Laboratory data

Task: give the experimental result for SiC (maximum, doped during sublimation growth, for Al).
Answer: solid solubility 2e+21 per cm³

Q: What solid solubility has been measured for Ge (maximum (retrograde), equilibrium, for Sb)?
A: 1.2e+19 per cm³.

Task: give the experimental result for SiC (solubility limit, for Cu).
Answer: solid solubility 1.2e+17 per cm³

Q: What solid solubility has been measured for Si (intrinsic at diffusion temperature, for Cr, 1173 K)?
A: 7.2e+12 per cm³.

Task: give the experimental result for Ge (approximate, for As, 723 K).
Answer: solid solubility 1e+19 per cm³

Q: What solid solubility has been measured for Si (maximum, for O)?
A: 2e+18 per cm³.

Task: give the experimental result for Si (maximum, for Au).
Answer: solid solubility 1.2e+17 per cm³

Q: What solid solubility has been measured for CdTe (for Fe, 1223 K)?
A: 4e+19 per cm³.

Task: give the experimental result for Si (maximum, for As).
Answer: solid solubility 1.8e+21 per cm³

Q: What solid solubility has been measured for Si (interstitial solubility, for Ni, 1373 K)?
A: 5e+17 per cm³.

Q: What solid solubility has been measured for Si (intrinsic at diffusion temperature, for Ni, 1073 K)?
A: 1.9e+16 per cm³.

Task: give the experimental result for SiC (for Al, 2573 K).
Answer: solid solubility 1.1e+21 per cm³

Task: give the experimental result for Si (for C).
Answer: solid solubility 3.3e+17 per cm³

Q: What solid solubility has been measured for InAs (codoped, Zn/S = 3:1, total Zn + S, for Zn + S, 973 K)?
A: 2e+20 per cm³.

Task: give the experimental result for Si (maximum, equilibrium, at the melting point, for C).
Answer: solid solubility 3.5e+17 per cm³

Task: give the experimental result for SiC (solubility limit, for Ho).
Answer: solid solubility 6e+16 per cm³